Reported measurements

## Yb
Measured results
Grüneisen parameter: 1